Values from experiment

LiEr3GeS7 (hexagonal, X-ray density) | measured | density 5.7 g/cm³
CaAl2(Al2Si2O10)(OH)2 (C2/c, margarite, specific gravity) | measured | density 3.1 g/cm³